- CaF2 (one of two crystal directions): Young's modulus (experimental) 101 GPa
- W (Im-3m, bcc): Young's modulus (experimental) 415.3 GPa